Values from experiment

Q: What melting point has been measured for Mg2Yb (P63/mmc, MgZn2 type, congruent)?
A: 718 °C.

Q: What melting point has been measured for CsCoCl3?
A: 547 °C.

Q: What melting point has been measured for Cr2B (Fddd, Mn4B type, incongruent)?
A: 1870 °C.

Task: give the experimental result for Ga.
Answer: melting point 30 °C